Laboratory data

[experimental] CaSO4(H2O)2 (gypsum, 298 K): elastic constant C11 = 78.6 GPa
[experimental] Ni (Fm-3m, fcc, adiabatic, 300 K): elastic constant C11 = 250.8 GPa